Values from experiment

Q: What bond length has been measured for HgTe (from lattice constant, for Hg-Te)?
A: 2.8 Å.

Task: give the experimental result for Mo6Se8 (R-3, rhombohedral, shortest intracluster distance, within Mo3 triangle, for Mo-Mo).
Answer: bond length 2.7 Å

Q: What bond length has been measured for Cr5O12 (Cr(III), octahedral, for Cr-O)?
A: 2 Å.

Q: What bond length has been measured for SiO2 (P3121, α-quartz, longer of two Si-O distances, for Si-O)?
A: 1.6 Å.

Q: What bond length has been measured for Zr(MoO4)2 (P-31c, high-temperature, shortest Zr-O, Zr(2)-O(3), for Zr-O)?
A: 2.1 Å.

Q: What bond length has been measured for MnO (mean metal-anion distance, for Mn-O)?
A: 2.2 Å.

Task: give the experimental result for FeTiO3 (R-3, ilmenite, for Fe-O).
Answer: bond length 2.1 Å

Task: give the experimental result for RuBr3 (Pmmn, shorter of two Ru-Br distances, for Ru-Br).
Answer: bond length 2.5 Å

Task: give the experimental result for BaGe3O6(OH)2 (C2/c, Ge(1) site, shortest, for Ge-O).
Answer: bond length 1.9 Å

Task: give the experimental result for Pr1.2Sr1.8Mn2O7 (polycrystal, apical Mn-O(1), shared between layers, for Mn-O, 298 K).
Answer: bond length 1.9 Å

Task: give the experimental result for Lu (P63/mmc, hcp, for Lu-Lu, 298 K).
Answer: bond length 3.4 Å

Q: What bond length has been measured for (NH4)2SiF6 (trigonal, for N-H)?
A: 1.1 Å.

Task: give the experimental result for KH2PO4 (tetragonal, for O-H).
Answer: bond length 1.1 Å

Task: give the experimental result for Li2Si2O5 (α, average, non-bridging O, for Si-O).
Answer: bond length 1.6 Å

Task: give the experimental result for Bi2Mo3O12 (powder, ordered defect scheelite, Mo(1)-O(5) bond, for Mo-O).
Answer: bond length 1.8 Å

Task: give the experimental result for NbCl4 (metal-metal distance within pair, paired phase, for Nb-Nb).
Answer: bond length 3.1 Å